{"formula": "U (polycrystal, 100 K)", "source": "measured", "linear thermal expansion coefficient [10⁻⁶/K]": 10}
{"formula": "TaN", "source": "measured", "linear thermal expansion coefficient [10⁻⁶/K]": 5}
{"formula": "Nd0.4Sr0.6Co0.8Fe0.2O3 (perovskite, 373 to 993 K)", "source": "measured", "linear thermal expansion coefficient [10⁻⁶/K]": 17.8}
{"formula": "MoAlSi (TaSi2 type, mean up to 800 C, along c)", "source": "measured", "linear thermal expansion coefficient [10⁻⁶/K]": 10.8}
{"formula": "SiO2 (amorphous, 1000 K)", "source": "measured", "linear thermal expansion coefficient [10⁻⁶/K]": 0.37}
{"formula": "CaMg(CO3)2 (dolomite, along a)", "source": "measured", "linear thermal expansion coefficient [10⁻⁶/K]": 6.2}
{"formula": "Fe0.9018Al0.0982 (5 wt% Al, well-annealed, provisional value, 900 K)", "source": "measured", "linear thermal expansion coefficient [10⁻⁶/K]": 14.5}
{"formula": "BeO (ceramic, 99.5% BeO, 298 to 473 K)", "source": "measured", "linear thermal expansion coefficient [10⁻⁶/K]": 5.7}
{"formula": "MgSiO3 (steatite, 298 to 1273 K)", "source": "measured", "linear thermal expansion coefficient [10⁻⁶/K]": 10.77}
{"formula": "Al2O3 (ceramic, 99.9% pure, translucent, 298 to 773 K)", "source": "measured", "linear thermal expansion coefficient [10⁻⁶/K]": 7.4}
{"formula": "Ni67Al25Co8 (293 to 1273 K)", "source": "measured", "linear thermal expansion coefficient [10⁻⁶/K]": 17.7}
{"formula": "MgF2 (ceramic, hot-pressed, 293 to 773 K)", "source": "measured", "linear thermal expansion coefficient [10⁻⁶/K]": 11.5}
{"formula": "Au (fcc, 293 K)", "source": "measured", "linear thermal expansion coefficient [10⁻⁶/K]": 14.2}
{"formula": "Ge (Fd-3m, diamond, mean value, 99.9% purity, 723 to 1113 K)", "source": "measured", "linear thermal expansion coefficient [10⁻⁶/K]": 7.5}
{"formula": "BN (cubic)", "source": "measured", "linear thermal expansion coefficient [10⁻⁶/K]": 1.8}
{"formula": "MgTiO3 (R-3, geikielite, 25 C value of fit over 23-1212 C, along a, 298 K)", "source": "measured", "linear thermal expansion coefficient [10⁻⁶/K]": 9.4}
{"formula": "Co0.683Fe0.311Mn0.005 (polycrystal, well-annealed, provisional evaluated values, 1100 K)", "source": "measured", "linear thermal expansion coefficient [10⁻⁶/K]": 15.9}
{"formula": "Gd (close packed hexagonal, 298 to 773 K)", "source": "measured", "linear thermal expansion coefficient [10⁻⁶/K]": 6.74}
{"formula": "Th (500 K)", "source": "measured", "linear thermal expansion coefficient [10⁻⁶/K]": 13.1}
{"formula": "Zn (P63/mmc, hcp, along c, 293 K)", "source": "measured", "linear thermal expansion coefficient [10⁻⁶/K]": 63.9}
{"formula": "BeO (293 to 1273 K)", "source": "measured", "linear thermal expansion coefficient [10⁻⁶/K]": 9.3}
{"formula": "Fe (573 K)", "source": "measured", "linear thermal expansion coefficient [10⁻⁶/K]": 14.6}
{"formula": "Si3N4 (ceramic, hexagonal, 298 to 1273 K)", "source": "measured", "linear thermal expansion coefficient [10⁻⁶/K]": 2.87}
{"formula": "Pb0.884Cd0.116Te (powder, smoothed fit to measured a(T), 200 K)", "source": "measured", "linear thermal expansion coefficient [10⁻⁶/K]": 20.5}
{"formula": "Cu (mean linear coefficient, 273 to 373 K)", "source": "measured", "linear thermal expansion coefficient [10⁻⁶/K]": 16}
{"formula": "Bi (288 K)", "source": "measured", "linear thermal expansion coefficient [10⁻⁶/K]": 12.9}
{"formula": "ZrO2 (monoclinic, along c, 300 to 537 K)", "source": "measured", "linear thermal expansion coefficient [10⁻⁶/K]": 14}
{"formula": "KAlSi2O6 (Ia-3, cubic (high leucite), approximate, high-temperature phase above 650 C)", "source": "measured", "linear thermal expansion coefficient [10⁻⁶/K]": 8}
{"formula": "BN (ceramic, hot-pressed, parallel orientation, 298 to 1273 K)", "source": "measured", "linear thermal expansion coefficient [10⁻⁶/K]": 0.77}
{"formula": "NiO (Fm-3m, NaCl type, mean coefficient on heating, labelled alpha-1000)", "source": "measured", "linear thermal expansion coefficient [10⁻⁶/K]": 13.5}
{"formula": "Ta (linear term at 0 C of quadratic fit to measured length, 273 K)", "source": "measured", "linear thermal expansion coefficient [10⁻⁶/K]": 6.46}
{"formula": "Al2O3 (ceramic, 99.5% pure, 298 to 573 K)", "source": "measured", "linear thermal expansion coefficient [10⁻⁶/K]": 6.6}